| compound | elastic constant C12 [GPa], measured |
|---|---|
| LuNi2B2C (77 K) | 163.4 |
| ZnO (hexagonal) | 117.7 |
| Mg (298 K) | 26.2 |
| TiC0.91 (298 K) | 106 |
| KCl0.618Br0.382 (298 K) | 6.58 |
| CsI (300 K) | 6.7 |
| CsI (298 K) | 6.36 |
| U | 46 |